Experimental results

| formula | reflectance [%], lab-measured |
|---|---|
| Fe (in air, visible light, rounded) | 65 |
| Cu (at 590 nm, mean reflectance) | 83 |
| PbS (galena, visible light) | 43.2 |
| Ag0.961Al0.039 (film, at 377 nm, α, 298 K) | 65 |